- Y2Si2O7 (γ (D)): unit cell (measured) a = 4.66 Å, b = 10.78 Å, c = 5.54 Å
- BaTiO3 (perovskite): unit cell (measured) a = 3.99 Å
- Am2O3 (hexagonal): unit cell (measured) a = 3.82 Å, c = 5.97 Å
- CsI (Pm-3m, CsCl type, 298 K): unit cell (measured) a = 4.57 Å
- DyRh1.1Sn3.6 (phase III, face-centred cubic): unit cell (measured) a = 13.75 Å
- Cr(NH3)6Ni(H2O)6Cl5(NH4Cl)0.5 (Fd-3): unit cell (measured) a = 20.44 Å
- Ba (bcc): unit cell (measured) a = 5.02 Å
- PaAs: unit cell (measured) a = 5.76 Å
- Cs0.9K0.1Cl (Pm-3m, CsCl type, 298 K): unit cell (measured) a = 4.08 Å
- V0.70N0.30 (hexagonal V2N, N-rich limit of V2N phase): unit cell (measured) a = 2.84 Å, c = 4.55 Å
- CuAlTe2 (I-42d, chalcopyrite, 298 K): unit cell (measured) a = 5.98 Å, c = 11.8 Å
- NaSbBe4O7 (P63mc, swedenborgite): unit cell (measured) a = 5.47 Å, c = 8.92 Å